SiO2 (amorphous, molecular water diffusivity, for H2O) | experimental | activation energy of diffusion 71.2 kJ/mol
Mg1.72Fe0.28SiO4 (olivine, Fe-Mg interdiffusion, extrinsic, for Mg, 1250 to 1570 K) | experimental | activation energy of diffusion 226 kJ/mol